Laboratory data

- Al2O3 (ceramic, 99.5% purity, dense, 298 to 473 K): linear thermal expansion coefficient (experimental) 6.9 10⁻⁶/K